Values from experiment

When BaTiO3 (ceramic, perovskite, unpoled, constant stress) is measured, the static permittivity is 1400.
Researchers measured MgAl2O4 (spinel, at 35 GHz, 296 K) and found that its static permittivity is 9.19.
Researchers measured Al2O3 (ceramic, 99% alumina, at 1 MHz) and found that its static permittivity is 9.7.
When CdS (clamped (constant strain), along c, 2 K) is measured, the static permittivity is 9.5.
When Ba3Zn0.6Co0.4Nb2O9 (complex perovskite, at microwave frequency) is measured, the static permittivity is 35.6.
Researchers measured MgO and found that its static permittivity is 9.64.
Researchers measured Y2BaCu0.4Ni0.6O5 (ceramic, at 13.11 GHz) and found that its static permittivity is 11.5.
When SbSI (ferroelectric, free (constant stress), near the Curie point, along c, 291.05 K) is measured, the static permittivity is 7750.
Researchers measured (NH4)2SO4 (along b, 298 K) and found that its static permittivity is 9.3.
Researchers measured Pb3O4 (P-4b2, at 400 MHz) and found that its static permittivity is 17.8.
When PbZr0.45Ti0.55O3 (film, epitaxial sputtered film on Pt/MgO, along [001]) is measured, the static permittivity is 400.
When NaCl (rock salt) is measured, the static permittivity is 6.29.
Researchers measured SrTiO3 (blue crystal, about 30% Ti3+, 300 K) and found that its static permittivity is 120.
When SrS (Fm-3m, polycrystal, NaCl structure, 298 K) is measured, the static permittivity is 8.5.
When KCl (Fm-3m, NaCl type) is measured, the static permittivity is 4.76.
Researchers measured Ta2O5 (at 1 kHz, 293 K) and found that its static permittivity is 28.